Laboratory data

## KCl ((001) face, extrapolated to 0 K, 0 K)
Measured results
surface energy: 0.252 J/m²

## KCl (298 K)
Measured results
surface energy: 0.11 J/m²

## KCl (Fm-3m, (100) face, NaCl structure)
Measured results
surface energy: 0.318 J/m²

## SiO2 ((10-10) face, quartz)
Measured results
surface energy: 1 J/m²

## CaF2 ((111) face, in vacuum or inert atmosphere, 298 K)
Measured results
surface energy: 0.45 J/m²

## SiO2 ((10-11) face, quartz)
Measured results
surface energy: 0.41 J/m²

## Si ((311) face)
Measured results
surface energy: 1.38 J/m²

## MgO ((001) face, periclase, in vacuum, recalculated from original data, 98 K)
Measured results
surface energy: 1.6 J/m²

## LiF ((100) face, in liquid N2, 77 K)
Measured results
surface energy: 0.34 J/m²

## Si ((110) face)
Measured results
surface energy: 1.9 J/m²

## NaCl ((001) face, extrapolated to 0 K, 0 K)
Measured results
surface energy: 0.276 J/m²

## C (Fd-3m, (111) face, diamond, approximate value)
Measured results
surface energy: 6 J/m²

## BaF2 (fracture surface energy by cleavage, in liquid N2, 77 K)
Measured results
surface energy: 0.3 J/m²

## NaCl ((100) face, 77 K)
Measured results
surface energy: 0.28 J/m²

## MgO ((100) face)
Measured results
surface energy: 1.5 J/m²

## MgO ((001) face, extrapolated to 0 K)
Measured results
surface energy: 1.15 J/m²